Experimental results

[measured] GdCrO3 (orthorhombic perovskite (GdFeO3 type)): unit cell = a = 5.315 Å, b = 5.515 Å, c = 7.6 Å
[measured] RbGeI3 (orthorhombic): unit cell = a = 11.79 Å, b = 8.6 Å, c = 8.06 Å
[measured] LaI2 (I4/mmm, MoSi2 type): unit cell = a = 3.922 Å, c = 13.97 Å
[measured] Sc0.82Ba1.27F5 (α, α-SrFeF5 type): unit cell = a = 15.11 Å, b = 7.27 Å, c = 7 Å
[measured] CeHg (Pm-3m, B2): unit cell = a = 3.808 Å
[measured] Tl0.8K0.2Fe3(SO4)2(OH)6 (dorallcharite): unit cell = a = 7.33 Å, c = 17.633 Å
[measured] Zn0.15Fe2.85O4 (Fd-3m, powder, spinel, fine-grained, crystallites about 60 nm): unit cell = a = 8.402 Å
[measured] (H5O2)Fe(SO4)2(H2O)2 (rhomboclase): unit cell = a = 5.426 Å, c = 18.333 Å
[measured] La0.6Ca0.4MnO3 (powder, orthorhombic perovskite): unit cell = a = 5.431 Å, b = 7.666 Å, c = 5.444 Å
[measured] Co5Ge7 (powder, Co5Ge7 type (tI24)): unit cell = a = 7.64 Å, c = 5.81 Å
[measured] Bi2Sr2Ca2Cu3O10 (Bi-2223): unit cell = a = 5.42 Å, b = 5.41 Å, c = 37.01 Å
[measured] AgGaGe5Se12 (orthorhombic γ-phase): unit cell = a = 12.32 Å